Laboratory data

Researchers measured Si (double donor, singly ionized isolated substitutional (A-center), +/2+, for S) and found that its defect level below the conduction band is 614 meV.

When GaP (donor, for O) is measured, the defect level below the conduction band is 899 meV.

When SiC (R3m, 15R, donor, hexagonal-like site, for N) is measured, the defect level below the conduction band is 64 meV.

When Ga2O3 (film, 1.2e+18 carriers per cm³, β, donor, activation energy falls with doping, for Si) is measured, the defect level below the conduction band is 17 meV.

When SiC (P63mc, 6H, donor, shallowest level, for P) is measured, the defect level below the conduction band is 80 meV.

When SiC (P63mc, 6H, donor, hexagonal h site, for N) is measured, the defect level below the conduction band is 81 meV.

When GaP (donor, Ga site, low temperature, for Sn) is measured, the defect level below the conduction band is 72 meV.

Researchers measured Si (donor, ground state, for As) and found that its defect level below the conduction band is 54 meV.

Researchers measured SiC (P63mc, 6H, donor, one of three levels, for P) and found that its defect level below the conduction band is 82 meV.

When GaN (donor, approximate, for N vacancy) is measured, the defect level below the conduction band is 40 meV.

Researchers measured GaAs (donor, Ga site, for Si) and found that its defect level below the conduction band is 6 meV.

When CuInSe2 (donor, n-type, tentative assignment, for Se vacancy) is measured, the defect level below the conduction band is 10 meV.

When SiC (R3m, 15R, donor, level D2, for N) is measured, the defect level below the conduction band is 111 meV.

Researchers measured GaAs (donor, Ga site, for Sn) and found that its defect level below the conduction band is 5.8 meV.

When CuInSe2 (donor, for Se vacancy) is measured, the defect level below the conduction band is 10 meV.

When InSb (F-43m, zincblende, donor, Sb site, 1s ground state, for Te) is measured, the defect level below the conduction band is 0.6 meV.

When GaP (electron trap, nearest-neighbour associate, derived from exciton localisation energy, for Be(Ga)-O(P) associate) is measured, the defect level below the conduction band is 115 meV.

Researchers measured Ge (for As) and found that its defect level below the conduction band is 14 meV.

Researchers measured CuInSe2 (I-42d, chalcopyrite, donor, for Se vacancy) and found that its defect level below the conduction band is 80 meV.

When Al0.05Ga0.95As (film, shallower oxygen-related electron trap, apparent emission activation energy, for O) is measured, the defect level below the conduction band is 290 meV.

Researchers measured GaAs (EL2 donor, 0/+ level, liquid helium temperature, for EL2) and found that its defect level below the conduction band is 742 meV.

Researchers measured CuGaSe2 (film, donor, divalent Se vacancy, tentative assignment, for Se vacancy) and found that its defect level below the conduction band is 110 meV.

Researchers measured Ge (substitutional donor, for Bi) and found that its defect level below the conduction band is 13 meV.

When Si (double donor, second level, approximate, shallower with longer annealing, for oxygen thermal donor) is measured, the defect level below the conduction band is 130 meV.

Researchers measured SiC (6H, donor, hexagonal (h) site, thermal ionization, for N) and found that its defect level below the conduction band is 81 meV.

When CdTe (donor, Te site, extrapolated from excited-state shifts, for Cl) is measured, the defect level below the conduction band is 14 meV.

When SiC (P63mc, 6H, donor, cubic k1 site, for N) is measured, the defect level below the conduction band is 138 meV.

When SiC (4H, donor, cubic Si site, for P) is measured, the defect level below the conduction band is 61 meV.

Researchers measured Si (donor, neutral, symmetry lower than tetrahedral, for S-related complex) and found that its defect level below the conduction band is 110 meV.

Researchers measured SiC (P63mc, 4H, donor, cubic C site, for N) and found that its defect level below the conduction band is 126 meV.

When ZnO (shallow donor, for H) is measured, the defect level below the conduction band is 30 meV.

Researchers measured ZnSe (donor, Zn site, for In) and found that its defect level below the conduction band is 29 meV.